compound & method & refractive index \\
\hline
Al0.804Ga0.196As (at 206.6 nm, pseudo-optical function, no surface overlayer correction) & experiment & 1.368 \\
As2Se3 (amorphous, at 8000 nm) & experiment & 2.78 \\